## Fe0.25Ni0.75 (atomically ordered, for Fe, 300 K)
Experimental results
ordered moment: 3.1 μB

## YFe10V2 (I4/mmm, ThMn12 type, 8j site, for Fe, 4.2 K)
Experimental results
ordered moment: 1.16 μB

## La2CuO4 (Cmce, orthorhombic Cmca, for Cu)
Experimental results
ordered moment: 0.5 μB

## FeCr2Se4 (monoclinic, for Cr)
Experimental results
ordered moment: 2.6 μB

## BaFe2As2 (low temperature, for Fe)
Experimental results
ordered moment: 0.87 μB

## USb0.9Te0.1 (Fm-3m, NaCl type, ++- modulated multiaxial structure, for U, along [111], 1.5 K)
Experimental results
ordered moment: 2.9 μB

## MnFe2O4 (Fd-3m, spinel, tetrahedral A-site average, about 81% Mn, rest Fe, for Mn, 300 K)
Experimental results
ordered moment: 4.33 μB

## LiCrS2 (powder, for Cr)
Experimental results
ordered moment: 2.26 μB

## HoCo2B2C (for Ho, 1.5 K)
Experimental results
ordered moment: 7.2 μB

## CrF2 (distorted rutile, for Cr)
Experimental results
ordered moment: 4 μB

## FePt (P4/mmm, CuAuI type, atomically ordered, for Fe, 300 K)
Experimental results
ordered moment: 2.8 μB

## ErBa2Cu4O8 (powder, saturation, moment approximately along b, for Er)
Experimental results
ordered moment: 3.9 μB

## Na2IrO3 (zigzag order, for Ir)
Experimental results
ordered moment: 0.22 μB

## LaFeO3 (orthorhombic perovskite, for Fe)
Experimental results
ordered moment: 4.6 μB

## Er3Cu4Si4 (Immm, powder, Gd3Cu4Ge4 type, Er 4e site, for Er, 0.34 K)
Experimental results
ordered moment: 8.8 μB

## Ho2Fe14BH3.1 (4g site, R13, for Ho, 20 K)
Experimental results
ordered moment: 9.55 μB

## Cr (bcc, results vary with specimen preparation, for Cr)
Experimental results
ordered moment: 0.4 μB

## TbMn2Si2 (for Mn)
Experimental results
ordered moment: 1.7 μB

## HoCrO3 (Pnma, ferromagnetic component only, for Ho, 4.2 K)
Experimental results
ordered moment: 3.4 μB

## Fe (Fm-3m, fcc, precipitate particles in fcc matrix, low temperature, for Fe)
Experimental results
ordered moment: 0.7 μB

## NiO (antiferromagnetic, for Ni)
Experimental results
ordered moment: 1.8 μB

## La(Fe0.68Al0.32)13 (Fm-3c, NaZn13 type, for Fe)
Experimental results
ordered moment: 1.41 μB

## MnI2 (hexagonal, for Mn)
Experimental results
ordered moment: 4.6 μB

## Mn2Sb (site II, for Mn)
Experimental results
ordered moment: 3.9 μB

## TbCo2Ge2 (I4/mmm, powder, ThCr2Si2 type, for Tb, along c, 4.2 K)
Experimental results
ordered moment: 8.84 μB

## Fe4N (Pm-3m, γ′, antiperovskite, Fe I corner site, for Fe)
Experimental results
ordered moment: 3 μB

## Mn (α, site IV2, noncollinear antiferromagnetic state, Freeman-Watson form factor, for Mn)
Experimental results
ordered moment: 0.66 μB

## Ca2MnO4 (I4/mmm, tetragonal, for Mn, 4.2 K)
Experimental results
ordered moment: 2 μB

## FePt (P4/mmm, CuAuI type, ordered, moment parallel to c, for Fe, 300 K)
Experimental results
ordered moment: 2.8 μB

## PrSn3 (Pm-3m, Cu3Au type, for Pr)
Experimental results
ordered moment: 2.65 μB

## HoPd2Si2 (helicoidal magnetic order, for Ho, 4.2 K)
Experimental results
ordered moment: 10.2 μB

## UIr2Si2 (P4/nmm, CaBe2Ge2 type, for U)
Experimental results
ordered moment: 0.1 μB